Laboratory data

composition & method & Schottky barrier for electrons [eV] \\
\hline
SiC (4H, n-type, apparent barrier, ideality factor 1.62, with Pd, 300 K) & experiment & 1.4 \\
GaAs ((001) face, laterally homogeneous contact, image-force corrected, with Ni) & experiment & 0.91 \\
AlAs (n-type, typical value, with Au) & experiment & 1.2 \\
ZnO ((000-1) face, O-polar, ideality factor 1.2, with Pd) & experiment & 0.59 \\
ZnSe (vacuum cleaved, with Cu, 300 K) & experiment & 1.1 \\
InSb (with Au) & experiment & 0.17 \\
GaAs ((100) face, n-type, CE surface, with Au, 300 K) & experiment & 0.9 \\
GaAs (n-type, with Cr) & experiment & 0.81 \\
Hg0.3Cd0.7Te ((111) face, I:KI:HBr etched surface, with Pd) & experiment & 0.71 \\
CdS (n-type, chemically treated surface, with Cu) & experiment & 0.41 \\
GaAs (typical value, clean interface, zero field, with Ag, 300 K) & experiment & 0.97 \\
SiC (6H, n-type, C face, with Ag, 300 K) & experiment & 1.2 \\
Ge (typical value, clean interface, zero field, with Au, 300 K) & experiment & 0.59 \\
GaAs ((100) face, n-type, CE surface, with Pt, 300 K) & experiment & 0.84 \\
Si ((111) face, zero-bias barrier, vacuum-cleaved surface, with Cu) & experiment & 0.62 \\
CdS (with Au) & experiment & 0.7 \\